Experimental results

## Cr (3s, for Cr)
Experimental results
core-level binding energy: 74.1 eV

## Ba7Nb3.8Mo1.2O20.1 (P-3m1, 7H polytype, 3d5/2, hydrated sample, for Ba, 298 K)
Experimental results
core-level binding energy: 781 eV

## La2(SO4)3 (3d3/2 main line, relative to vacuum, for La)
Experimental results
core-level binding energy: 860.4 eV

## Tm (5p, unsplit, for Tm)
Experimental results
core-level binding energy: 32 eV

## Na2Al2O4 (2p, deconvoluted from alumina peak, for Al)
Experimental results
core-level binding energy: 73.2 eV

## WC (1s, for C)
Experimental results
core-level binding energy: 282.4 eV

## Al2O3 (film, Al 2p, surface oxide on TiAl particles, C 1s at 284.8 eV, for Al)
Experimental results
core-level binding energy: 74.9 eV

## Pt (polycrystal, 4f7/2, smooth foil, for Pt)
Experimental results
core-level binding energy: 71.1 eV

## Fe (3s, apparently relative to vacuum level, for Fe)
Experimental results
core-level binding energy: 96.06 eV

## Ba (4p3/2, for Ba)
Experimental results
core-level binding energy: 178.7 eV

## TiO2 (1s, for O)
Experimental results
core-level binding energy: 529.9 eV

## Pt (4f7/2, for Pt)
Experimental results
core-level binding energy: 70.9 eV